Nb (Im-3m, bcc, 298 K) | measured | elastic constant C44 28.2 GPa
Cr (adiabatic, 298 K) | measured | elastic constant C44 100.8 GPa
PbTe (Fm-3m, rock salt, 300 K) | measured | elastic constant C44 13.22 GPa
Ir (Fm-3m, fcc, adiabatic, 298 K) | measured | elastic constant C44 270 GPa
ZnS (F-43m, sphalerite, 298 K) | measured | elastic constant C44 43.6 GPa
Au (adiabatic, 293 K) | measured | elastic constant C44 41.95 GPa
LiBr (Fm-3m, rocksalt, low-temperature limit) | measured | elastic constant C44 20.5 GPa
CaF2 (cubic, 298 K) | measured | elastic constant C44 34.7 GPa
Cr | measured | elastic constant C44 103 GPa
SiC (P63mc, 4H) | measured | elastic constant C44 159 GPa
Si (Fd-3m, diamond) | measured | elastic constant C44 77 GPa
RbI (300 K) | measured | elastic constant C44 2.87 GPa
Cu (0 K) | measured | elastic constant C44 82 GPa
TiC | measured | elastic constant C44 178.8 GPa
La3Ga5.5Ta0.5O14 (langasite type) | measured | elastic constant C44 51.1 GPa
TlBr | measured | elastic constant C44 7.54 GPa